{"formula": "BaZrO3 (cubic perovskite type)", "source": "lab-measured", "unit cell": "a = 4.19 Å"}